Values from experiment

## SiC (P63mc, 4H, Al-doped, about 1 at% Al)
Measured results
unit cell: c = 10.09 Å

## Li0.6Zn0.2Ti0.2V0.1Fe1.9O4 (Fd-3m, ceramic, spinel)
Measured results
unit cell: a = 8.353 Å

## ZnS (P63mc, wurtzite)
Measured results
unit cell: a = 3.822 Å, c = 6.259 Å

## Nb (Im-3m, bcc, 295 K)
Measured results
unit cell: a = 3.306 Å

## Er3NiGe2 (La3NiGe2 type)
Measured results
unit cell: a = 11.18 Å, b = 4.131 Å, c = 11.124 Å

## GdTaO4 (M' (monoclinic))
Measured results
unit cell: a = 5.36 Å, b = 5.52 Å, c = 5.17 Å

## Ca10(CrO4)6Cl2 (P63/m, apatite)
Measured results
unit cell: a = 10.03 Å, c = 6.78 Å

## CdSe0.57Te0.43 (F-43m, powder, sphalerite, nominal composition, coexisting with hexagonal phase)
Measured results
unit cell: a = 6.27 Å

## ErFe1.4Mn0.6H4.25
Measured results
unit cell: a = 7.941 Å

## Bi3.75Sm0.25Ti3O12 (powder, orthorhombic)
Measured results
unit cell: a = 5.408 Å, b = 5.428 Å, c = 32.798 Å

## H18.9Si173.1Al18.9O384 (Fd-3m, powder, FAU, ultrastable zeolite Y, dehydrated, dealuminated; nominal composition)
Measured results
unit cell: a = 24.188 Å

## NaBrO3 (powder, cubic, 301 K)
Measured results
unit cell: a = 6.707 Å

## Pd0.9Rh0.1H0.74 (powder, β, fcc metal lattice, tritide (H is tritium), unaged, H content estimated from pressure-composition curve, 298 K)
Measured results
unit cell: a = 4.041 Å

## RbGaP2O7 (NaFeP2O7 (I) type)
Measured results
unit cell: a = 7.453 Å, b = 9.802 Å, c = 8.229 Å

## K2Ni4(PO4)2(P2O7)
Measured results
unit cell: a = 10.304 Å, b = 13.682 Å, c = 18.139 Å

## GaSb (F-43m, zinc blende)
Measured results
unit cell: a = 6.118 Å

## V2C0.92 (hexagonal, carbon-poor limit, 31.5 at.% C, 1450 C equilibration)
Measured results
unit cell: a = 2.886 Å

## Na0.67NbSe2 (powder, ζ, alkali content x approximately 2/3)
Measured results
unit cell: a = 3.476 Å, c = 15.366 Å

## Na2ZnSn2S6 (orthorhombic)
Measured results
unit cell: b = 23.556 Å

## CaTiO3 (perovskite, pseudocubic cell, true structure orthorhombic)
Measured results
unit cell: a = 3.84 Å

## PtTl (P6/mmm, CoSn type)
Measured results
unit cell: a = 5.605 Å, c = 4.639 Å

## BaFe12O19 (P63/mmc, magnetoplumbite, along a, 298 K)
Measured results
unit cell: a = 5.893 Å

## AgMnPb3Sb5S12 (powder, uchucchacuaite, pseudoorthorhombic cell)
Measured results
unit cell: a = 12.67 Å, b = 19.34 Å, c = 4.38 Å

## La0.8Ca0.2MnO3 (polycrystal, orthorhombic perovskite, sol-gel, sintered at 900 C for 24 h, crystallite size 25.5 nm)
Measured results
unit cell: a = 5.465 Å, b = 7.733 Å, c = 5.492 Å